compound & method & saturation moment per atom [μB] \\
\hline
Sr2CrReO6 (polycrystal, double perovskite, 5 K) & experiment & 0.089 \\
Y3Fe4.7Zn0.3O11.7F0.3 (Ia-3d, garnet, 0 K) & experiment & 0.17 \\